Measured properties

## Y3Fe5O12 (Ia-3d, garnet, ferrimagnetic ordering, listed as Neel temperature)
Measured results
Curie temperature: 560 K

## NiFeRhO4
Measured results
Curie temperature: 540 K

## Dy (P63/mmc, hcp)
Measured results
Curie temperature: 90 K

## HfFe2 (P63/mmc, MgZn2 type)
Measured results
Curie temperature: 600 K

## Fe (Im-3m, α)
Measured results
Curie temperature: 1041 K

## La0.4Gd0.3Ba0.3MnO3 (perovskite, apparent transition, low saturation magnetization, ferromagnetic insulating state)
Measured results
Curie temperature: 150 K

## GdCo5 (P6/mmm, CaCu5 type)
Measured results
Curie temperature: 1030 K

## Mn1.4Fe1.6O4 (temperature where magnetisation reaches zero)
Measured results
Curie temperature: 479 K

## Pd0.9985Fe0.0015 (approximate, disordered solid solution)
Measured results
Curie temperature: 3 K

## GdAl2
Measured results
Curie temperature: 175 K

## Zr0.9Ti0.1Zn2 (approximate)
Measured results
Curie temperature: 65 K

## BaZn2Fe13Al3O27 (ceramic, W-type hexagonal ferrite)
Measured results
Curie temperature: 558 K

## Fe(Rh0.944Pt0.056)1.08
Measured results
Curie temperature: 636 K

## Th2Fe7 (P63/mmc, Ce2Ni7 type)
Measured results
Curie temperature: 570 K

## Er0.75Tb0.25 (transition from helix to conical structure)
Measured results
Curie temperature: 45 K

## (In0.98Cr0.02)2O3 (film, dilute doped film, impurity phases not excluded)
Measured results
Curie temperature: 900 K

## BaFeO2.95 (approximate)
Measured results
Curie temperature: 190 K

## Ni (bulk)
Measured results
Curie temperature: 631 K

## Ho (antiferromagnetic above, up to the Neel point)
Measured results
Curie temperature: 20 K

## Zn0.8Cr0.2Te (film)
Measured results
Curie temperature: 300 K

## GdCo12B6 (R-3m)
Measured results
Curie temperature: 162 K

## Ga0.93Mn0.07As (film, low-temperature MBE, hole concentration above 1e20 cm-3)
Measured results
Curie temperature: 110 K

## La0.5Ca0.3Na0.2MnO3
Measured results
Curie temperature: 279 K

## Ni94.7Co0.4Sn4.9 (polycrystal)
Measured results
Curie temperature: 482 K

## YFe10.5V1.5 (I4/mmm, ThMn12 type)
Measured results
Curie temperature: 575 K

## Fe0.9047Co0.0953
Measured results
Curie temperature: 1143 K

## Co2BaFe14.2In1.8O27
Measured results
Curie temperature: 571 K

## GdCo2 (amorphous, film)
Measured results
Curie temperature: 550 K

## Fe20C9
Measured results
Curie temperature: 528 K

## Co0.4Zn0.6Fe2O4 (Fd-3m, spinel)
Measured results
Curie temperature: 410 K

## Gd0.8Au0.2 (amorphous)
Measured results
Curie temperature: 150 K

## URuSn (P-62m, ZrNiAl type)
Measured results
Curie temperature: 53 K